As measured, Dy (for T near half the Debye temperature, calorimetric) is found to have a Debye temperature of 155 K. As measured, CsI (Pm-3m, CsCl structure, from Debye-Waller factors, diffraction, 298 K) is found to have a Debye temperature of 108 K. LiF (approximate, minimum of temperature-dependent Debye temperature, 60 K) was studied experimentally, and its Debye temperature equals 610 K. Nb0.96Ta0.04 was studied experimentally, and its Debye temperature equals 272 K. As measured, I2 (orthorhombic, 53 K) is found to have a Debye temperature of 105 K. As measured, Pu (P21/m, α, approximate value) is found to have a Debye temperature of 200 K. As measured, Al (elastic, 0 K) is found to have a Debye temperature of 428 K. As measured, C (Fd-3m, diamond, high-temperature value from specific heat, calorimetric) is found to have a Debye temperature of 1940 K. As measured, MgAl2O4 (elastic, 298 K) is found to have a Debye temperature of 863 K. Na (low-temperature limit, calorimetric) was studied experimentally, and its Debye temperature equals 152.5 K. I (fit over the temperature range, calorimetric, 22 to 298 K) was studied experimentally, and its Debye temperature equals 106 K. CuBr (F-43m) was studied experimentally, and its Debye temperature equals 163 K. As measured, I (effective value at T near half the Debye temperature, calorimetric) is found to have a Debye temperature of 105 K. Si (bulk value) was studied experimentally, and its Debye temperature equals 640 K. As measured, Ag (fcc, at T near the Debye temperature, diffraction) is found to have a Debye temperature of 212 K. Sn (β (white), bct, 298 K) was studied experimentally, and its Debye temperature equals 170 K. As measured, Ba (bcc, elastic, 298 K) is found to have a Debye temperature of 109 K. Mg2SiO4 (elastic, 1300 K) was studied experimentally, and its Debye temperature equals 697 K. As measured, TbB12 is found to have a Debye temperature of 1245 K. As measured, Ir (calorimetric) is found to have a Debye temperature of 285 K. ZrV2 (Laves) was studied experimentally, and its Debye temperature equals 219 K. Cu (low-temperature limit, calorimetric, 1 to 4 K) was studied experimentally, and its Debye temperature equals 352 K. Ag (from room-temperature elastic constants, elastic, 298 K) was studied experimentally, and its Debye temperature equals 214 K. As measured, Sb (rhombohedral) is found to have a Debye temperature of 211 K. Al2O3 (α, approximate value) was studied experimentally, and its Debye temperature equals 1050 K. As measured, Ca (Debye fit where cv is half the Dulong-Petit value, calorimetric) is found to have a Debye temperature of 230 K. Pt (Fm-3m, fcc, approximate, calorimetric) was studied experimentally, and its Debye temperature equals 225 K. As measured, Al70Pd20Re10 (icosahedral quasicrystal, Mackay-type, calorimetric) is found to have a Debye temperature of 460 K. Mg (hexagonal, calculated from elastic constants, elastic) was studied experimentally, and its Debye temperature equals 385.9 K. MoS2 (at T about half the Debye temperature, calorimetric) was studied experimentally, and its Debye temperature equals 290 K. Pt (from measurements near half the Debye temperature) was studied experimentally, and its Debye temperature equals 225 K. K0.30MoO3 (calorimetric) was studied experimentally, and its Debye temperature equals 320 K.